Reported measurements

composition, source, standard entropy [cal/(mol K)]
FeSO4(H2O)7 (melanterite), measured, 97.8
ZrBr2 (298 K), measured, 28
"CaAl2Si4O12(H2O)4 (laumontite, 298 K)", measured, 116
CaO (298.15 K), measured, 9.133
Zr (298 K), measured, 9.18
"Ni3S2 (includes extrapolation below 51 K, 298 K)", measured, 32
"CoS0.89 (cubic, 298 K)", measured, 12.5
"Se (hexagonal, grey, 298 K)", measured, 10.1
"C (P63/mmc, graphite, 298 K)", measured, 1.37
"Mn(OH)2 (precipitated, nominally amorphous, 298 K)", measured, 23.7
"GaP (F-43m, sphalerite, from cell with black phosphorus, 298 K)", measured, 12.9
KBrO3 (298 K), measured, 35.65
"Fe3O4 (α (magnetite), derived from high-temperature equilibria, not calorimetric, 298 K)", measured, 35.73
"C (graphite, 298 K)", measured, 1.37
"Yb2O3 (Sc2O3 type, 298 K)", measured, 31.8
GdAl2 (298 K), measured, 26.62
"KI (NaCl type, 298 K)", measured, 25.43
"CaTiO3 (Pnma, perovskite, 298.15 K)", measured, 22.4
Al6BeO10 (298 K), measured, 41.96
"Mn4Si7 (tetragonal, 298 K)", measured, 54.5
Rb2Si4O9 (298 K), measured, 71
Na3Hg (298 K), measured, 54
PuH3 (298 K), measured, 15.5
NaBH4 (298 K), measured, 25.02